Measured properties

K by measurement -> elastic constant C44 2.63 GPa